Reported measurements

CaYMnTiO6 (distorted perovskite, sample contains some Y2O3) | measured | Curie-Weiss temperature 10 K
DyMn2Ge2 | measured | Curie-Weiss temperature 100 K
CePtSi2 (Cmcm, CeNiSi2 type) | measured | Curie-Weiss temperature -17 K
EuNi2Ge2 | measured | Curie-Weiss temperature -8 K
Gd2Sn2O7 (Fd-3m, pyrochlore) | measured | Curie-Weiss temperature -10 K
Li0.9Cr0.9Ni0.2O2 (R-3m, α-NaFeO2 type) | measured | Curie-Weiss temperature -327 K
MnSe (α, 303 to 433 K) | measured | Curie-Weiss temperature -366 K
UAl2 (Curie-Weiss fit above 60 K) | measured | Curie-Weiss temperature -245 K
U2N3 (α) | measured | Curie-Weiss temperature 42 K
CaFe2O4 (Pnma) | measured | Curie-Weiss temperature -580 K
HCrO2 | measured | Curie-Weiss temperature -279.6 K
PrCu4Al8 (I4/mmm, ThMn12 type) | measured | Curie-Weiss temperature -15 K